Values from experiment

H2 (solid, isothermal, normal hydrogen, 4.2 K) by measurement -> bulk modulus 0.17 GPa
Tl (P63/mmc, hcp) by measurement -> bulk modulus 35.9 GPa
Na0.62WO3 (cubic, adiabatic, from measured single-crystal constants, 508 K) by measurement -> bulk modulus 219 GPa
Ba8Ga16Ge30 (298 K) by measurement -> bulk modulus 67.2 GPa
Ge3N4 (γ) by measurement -> bulk modulus 296 GPa
MgAl2O4 (spinel, adiabatic, 298 K) by measurement -> bulk modulus 197.9 GPa
Mn by measurement -> bulk modulus 120 GPa
KTaO3 by measurement -> bulk modulus 230 GPa